Experiments find that HgBa2CaCu2O6 (Hg-1212, oxygen content 6+delta, annealed 10 h at 200 C in oxygen) has a superconducting temperature of 125 K. Experiments find that Pb (approximate onset) has a superconducting temperature of 7 K. Experiments find that PbMo6S8 (Mo3Se4 type, rhombohedral) has a superconducting temperature of 15 K. Experiments find that YNi2B2C has a superconducting temperature of 16 K. Experiments find that Ti75Nb20Ta5 (polycrystal, nominal composition, cast and homogenized) has a superconducting temperature of 7.1 K. Experiment gives Pd1.05Te2 (P-3m1, C6, unannealed) a superconducting temperature of 1.7 K. Experiment gives HgBa2CaCu2O6.21 (optimum oxygen doping) a superconducting temperature of 126 K. Experiments find that Nb3Sn (zero magnetic field) has a superconducting temperature of 18 K. Experiments find that Be0.7Al0.3 (amorphous, film) has a superconducting temperature of 6.1 K. Experiment gives Pd0.05Ru0.05Zr0.9 a superconducting temperature of 9 K. Experiment gives LaIrGe (tI12 (LaPtSi type)) a superconducting temperature of 1.6 K. Experiments find that NbN0.96 (Fm-3m, NaCl type) has a superconducting temperature of 16 K.